Laboratory data

Measurements on NbF5 (monoclinic) yield a melting point of 353 K. By experiment, one obtains for Sb (IPTS-68 scale) a melting point of 904 K. Measurements on Cs7O yield a melting point of 277 K. By experiment, one obtains for In a melting point of 429 K. By experiment, one obtains for LiF (Fm-3m, rocksalt) a melting point of 1120 K. By experiment, one obtains for Er (hcp) a melting point of 1790 K. Measurements on Na2TiO3 (β) yield a melting point of 1300 K. By experiment, one obtains for TaC (approximate) a melting point of 4140 K. Measurements on S (orthorhombic) yield a melting point of 387 K. Measurements on BeK2(PO3)4 (incongruent) yield a melting point of 1040 K. Measurements on Co2P2O7 yield a melting point of 1510 K. Measurements on As2S3 yield a melting point of 572 K. Measurements on CsBr (cubic) yield a melting point of 908 K. Measurements on SeF6 (triple point) yield a melting point of 238 K. Measurements on Pr2O3 yield a melting point of 2460 K. Measurements on WC (incongruent) yield a melting point of 3130 K.